Experimental results

USiS (tetragonal, calculated from X-ray cell) | experimental | density 8.42 g/cm³
Eu (Im-3m, bcc) | experimental | density 5.3 g/cm³
SiO2 (β-tridymite, 678 K) | experimental | density 2.1917 g/cm³
CdSe | experimental | density 5.67 g/cm³
Al(OH)3 (P21/c, gibbsite, X-ray density) | experimental | density 2.421 g/cm³
Os (293 K) | experimental | density 22.56 g/cm³
TaCl5 (monoclinic, 298 K) | experimental | density 3.68 g/cm³
PbS (Fm-3m, galena, mineral, specific gravity) | experimental | density 7.5 g/cm³
GdCl3 (273 K) | experimental | density 4.52 g/cm³
NaAl(SO4)2(H2O)12 (Pa-3, sodium alum, measured specific gravity) | experimental | density 1.67 g/cm³
Ag0.5968Pd0.4032 | experimental | density 11.1 g/cm³
CaMgB6O11(H2O)11 (C2/c, inderborite) | experimental | density 2.004 g/cm³
K2O | experimental | density 2.35 g/cm³
ThTi2O6 (synthetic, calcined hydroxides) | experimental | density 6.13 g/cm³
PbAs2S4 (P212121, sartorite) | experimental | density 5.1 g/cm³
Be2BO3(OH) (hambergite) | experimental | density 2.4 g/cm³
TiS2 (hexagonal) | experimental | density 3.28 g/cm³
NaVS2O (powder, 293 K) | experimental | density 3.241 g/cm³
FeO (293 K) | experimental | density 5.8 g/cm³
Ag (technically pure) | experimental | density 10.5 g/cm³
Pb4SeBr6 (orthorhombic, experimental, not from X-rays) | experimental | density 6.84 g/cm³
Al (polycrystal, cold-drawn wire, whole, 298 K) | experimental | density 2.7004 g/cm³
KGaGeSe4 (monoclinic, calculated from X-ray cell) | experimental | density 4.136 g/cm³
Se (A8 (stable form), 298 K) | experimental | density 4.808 g/cm³